{"formula": "Ge (cubic, at 10 kHz, 298 K)", "source": "experimental", "static permittivity": 15.7}
{"formula": "Al2O3 (ceramic, 99.5% alumina)", "source": "experimental", "static permittivity": 9.7}
{"formula": "B (DC, approximate value)", "source": "experimental", "static permittivity": 14}
{"formula": "LaTiTaO6 (ceramic, microwave frequency)", "source": "experimental", "static permittivity": 24.4}
{"formula": "AlN (ceramic, averaged over window operating temperatures)", "source": "experimental", "static permittivity": 8.27}
{"formula": "NaBrO3 (NaClO3 structure, 298 K)", "source": "experimental", "static permittivity": 5.96}
{"formula": "BaTiO3 (unclamped, ferroelectric 4mm phase, in the basal plane)", "source": "experimental", "static permittivity": 3700}
{"formula": "Mg1.975Mn0.025SiO4 (ceramic, at microwave frequency)", "source": "experimental", "static permittivity": 6.71}
{"formula": "SrTiO3 (20 K)", "source": "experimental", "static permittivity": 20000}
{"formula": "Pb(In0.075Mg0.1833Nb0.4417Ti0.3)O3 (Mn-doped)", "source": "experimental", "static permittivity": 526}
{"formula": "MgCO3 (298 K)", "source": "experimental", "static permittivity": 8.1}
{"formula": "Al2O3 (ceramic, alumina substrate, microwave)", "source": "experimental", "static permittivity": 9.8}